| composition | bond length [Å], measured |
|---|---|
| Au0.5Ni0.5 (powder, fcc, mean over all atom pairs, disordered solid solution) | 2.7 |
| As4S3 (Pnma, dimorphite, shortest intramolecular, both modifications I and II, for As-S) | 2.2 |
| Fe84P16 (amorphous, for Fe-Fe) | 2.606 |
| Ca2MgSi2O7 (P-421m, åkermanite, for Si-O) | 1.63 |
| MnO2 (P42/mnm, rutile (β), equatorial, for Mn-O, 298 K) | 1.8795 |
| BaZrF6 (α, average Zr-F, seven-coordinate Zr, for Zr-F) | 2.082 |
| GaRb3P2 (Pbca, terminal bond, for Ga-P) | 2.237 |
| Sr2Fe0.95V0.05MoO6 (I4/m, powder, double perovskite, Fe-O(1), 2 bonds per octahedron, for Fe-O, 300 K) | 1.989 |
| KCoF3 (Pm-3m, cubic perovskite, for Co-F) | 2.035 |
| NaAlSi3O8 (P-1, low albite, mean over T1(m) tetrahedron, for Si-O) | 1.624 |
| ReP4 (Pbca, average, P atoms with two P neighbours, for P-P) | 2.211 |
| U3O8 (shortest U-O distance, for U-O) | 2.07 |
| FeSb (NiAs type, for Fe-Sb) | 2.67 |
| NH4Br (CsCl type, low-temperature form, for N-Br) | 3.51 |
| Cs2Li3GaO4 (Ibam, for Ga-O) | 1.87 |
| MgS (for Mg-S) | 2.596 |
| Ti2Nb6Cl14O4 (mean, inner Cl ligand, for Nb-Cl) | 2.454 |
| Au6Hg5 (P63/mcm, hexagonal, for Au-Au) | 2.797 |
| GaH2P3O10 (acidic O-H, first of two hydrogen bonds, for O-H) | 0.86 |
| AgTlSe2 (film, hP24, for Se-Se) | 2.38 |
| MnO2 (Pnma, ramsdellite, average of Mn-O bonds, for Mn-O) | 1.89 |
| K2Ni(SO4)2(H2O)6 (P21/c, Tutton's salt, shortest of three distances, for Ni-O) | 2.02 |
| Mg2SiO4 (Pnma, forsterite, Si-O(3), two bonds, for Si-O) | 1.635 |
| Fe (α, for Fe-Fe) | 2.478 |